Reported measurements

Experiment gives LiNbO3 (at 633 nm, r22 clamped, absolute value, congruent, doped 2.5 mol% ZrO2, 298 K) a Pockels coefficient of 3.6 pm/V.
Experiment gives LiNbO3 (at 632.8 nm, r13, clamped, 298 K) a Pockels coefficient of 7.7 pm/V.
Experiment gives BaTiO3 (r51, unclamped) a Pockels coefficient of 1700 pm/V.
Experiment gives LiNbO3 (at 633 nm, r33, clamped and unclamped equal, absolute value, congruent, 0.625 mol% ZrO2) a Pockels coefficient of 30 pm/V.
Experiment gives LiTaO3 (at 633 nm, r33, clamped) a Pockels coefficient of 33 pm/V.
Experiment gives KH2PO4 a Pockels coefficient of 11 pm/V.
Experiments find that RbTiOAsO4 (at 633 nm, r33) has a Pockels coefficient of 40 pm/V.
Experiment gives Ba0.5Sr0.5TiO3 (film, linear coefficient r, field increasing) a Pockels coefficient of 70 pm/V.
Experiments find that LiIO3 (at 633 nm, hexagonal, r33, clamped) has a Pockels coefficient of 6.4 pm/V.
Experiment gives LiIO3 (at 633 nm, hexagonal, r13) a Pockels coefficient of 4.1 pm/V.
Experiment gives LiTaO3 (at 632.8 nm, r33, clamped) a Pockels coefficient of 30 pm/V.
Experiments find that KH2PO4 (r63) has a Pockels coefficient of -8.8 pm/V.
Experiments find that ZnS (F-43m, zincblende, r41, 298 K) has a Pockels coefficient of 2 pm/V.
Experiment gives KNbO3 (at 633 nm, r13, unclamped (low frequency)) a Pockels coefficient of 28 pm/V.
Experiment gives ZnS (at 400 nm, cubic, -43m, r41, unclamped) a Pockels coefficient of 1.2 pm/V.
Experiments find that LiTaO3 (trigonal, r13) has a Pockels coefficient of 5.7 pm/V.